By experiment, one obtains for Na (mean over range, 273 to 373 K) a heat capacity of 28.21 J/(mol K).
Measurements on HgS (cinnabar, 297 K) yield a heat capacity of 50.2 J/(mol K).
By experiment, one obtains for CdS (P63mc, wurtzite, 298 K) a heat capacity of 48.6 J/(mol K).
Measurements on Pr (hexagonal close-packed, 273 K) yield a heat capacity of 27 J/(mol K).
Measurements on Au (powder, relative to water = 1, a few degrees above 0 C) yield a heat capacity of 24.6 J/(mol K).
Measurements on CdO yield a heat capacity of 44.16 J/(mol K).
By experiment, one obtains for Mg (approximate value, 294 K) a heat capacity of 24.4 J/(mol K).
By experiment, one obtains for KAlSi3O8 (orthoclase) a heat capacity of 220 J/(mol K).
Measurements on Ge (Fd-3m, diamond) yield a heat capacity of 23.222 J/(mol K).
Measurements on Sb (293 to 373 K) yield a heat capacity of 25.1 J/(mol K).
Measurements on MgSiO3 (garnet, from fit to measured heat capacities, 298 K) yield a heat capacity of 79.9 J/(mol K).
By experiment, one obtains for NiTiO3 (298 K) a heat capacity of 99.25 J/(mol K).
By experiment, one obtains for Cu (electrical copper) a heat capacity of 24.5 J/(mol K).
By experiment, one obtains for CaMgSi2O6 (diopside, 298 K) a heat capacity of 156.2 J/(mol K).
By experiment, one obtains for GeSe2 (298.15 K) a heat capacity of 71.7 J/(mol K).
Measurements on P (red, triclinic, 298 K) yield a heat capacity of 20.7 J/(mol K).